Laboratory data

| compound | refractive index, lab-measured |
|---|---|
| K2Pb(SO4)2 (at 589 nm, palmierite, in the basal plane) | 1.7 |
| BeO (at 430 nm, in the basal plane, 295.55 K) | 1.7 |
| AgBr (infrared window data) | 2.3 |
| KAlSi3O8 (at 589 nm, orthoclase, least principal value) | 1.5 |
| Na2Ca3Si6O16 (at 589 nm, orthorhombic, least principal value) | 1.6 |
| AlPO4 (at 589 nm, quartz type, in the basal plane) | 1.5 |
| CaMgSiO4 (at 589 nm, monticellite, greatest principal value) | 1.7 |
| Pb5(AsO4)3Cl (at 589 nm, mimetite) | 2.1 |
| Mg2Si2O6 (Pbca, at 589 nm, enstatite, greatest principal value) | 1.7 |
| Ca3(SiO3OH)2(H2O)2 (powder, afwillite, mean index) | 1.6 |
| Rb2SeO4 (at 589 nm, least principal value, 298 K) | 1.6 |
| As2S3 (amorphous, at 1-1.5 um wavelength) | 2.5 |
| LiF (at 194 nm) | 1.4 |
| (NH4)2Th(SO4)3(H2O)5 (least principal value) | 1.5 |
| GaSb (at band gap photon energy) | 3.9 |
| ZnO (white pigment) | 2 |
| Mg5F2Si2O8 (at 589 nm, middle principal value) | 1.6 |
| GaN (P63mc, wurtzite, 300 K) | 2.3 |
| NaF (transparent region) | 1.3 |
| Mg2Si2O6 (Pbca, at 589 nm, enstatite, middle principal value) | 1.7 |
| CdS (film, at 10000 nm) | 2.3 |
| KAlSi3O8 (P-1, at 589 nm, microcline, amazonite variety, single approximate value for a biaxial crystal) | 1.5 |
| Na2Ca(CO3)2 (at 589 nm, in the basal plane) | 1.5 |
| Nd2O3 (at 589 nm, cubic) | 1.9 |
| CaSO4 (at 589 nm, anhydrite, mean over polarisations) | 1.6 |
| CaHAsO4(H2O) (at 589 nm, haidingerite, least principal value) | 1.6 |
| AgGaS2 (I-42d, at 1000 nm, in the basal plane) | 2.5 |
| CdCO3 (R-3c, at 589 nm, calcite type, along c) | 1.6 |
| ZnTe (at 633 nm, cubic) | 3 |
| Ca2BaSi3O9 (P-1, at 589 nm, walstromite, greatest principal value) | 1.7 |
| SrTiO3 (at 589 nm, cubic) | 2.4 |
| LiAlSi2O6 (at 589 nm, spodumene, least principal value) | 1.7 |